Experimental results

compound	refractive index (experimental)
HfTiO4 (film, at 550 nm, orthorhombic, annealed, XPS Hf:Ti 0.38:0.62)	2.2
MgSiO3 (at 589 nm, enstatite (orthopyroxene), pure end member, least principal value)	1.6
Sr2SiO4 (at 589 nm, least principal value)	1.7
MgAl2O4 (Fd-3m, at 9.993e+07 nm, spinel, microwave, at 3 GHz)	2.9
BaSO4 (at 589.3 nm, baryte)	1.6
Ca10(OH)2(SiO4)3(SO4)3 (at 589 nm, apatite, along c)	1.6
TiO2 (at 632.8 nm)	2.6
Bi2O3 (film, at 550 nm, evaporated)	2.5
Al(OH)3 (at 589 nm, gibbsite, middle principal value)	1.6
CsTiOAsO4 (at 660 nm, middle principal value, 298 K)	1.9
KI (at 10020 nm, cubic)	1.6
(NH4)2H2P2O7 (P21/c, at 589 nm, γ, monoclinic, greatest principal value)	1.6
Cu(ClO4)2(H2O)6 (at 589 nm, triclinic, single value given for biaxial crystal)	1.5
KTa0.65Nb0.35O3 (at 600 nm)	2.3
K2HgCl4(H2O) (at 589 nm, least principal value)	1.6
ZrSiO4 (at 589 nm, zircon, along c)	2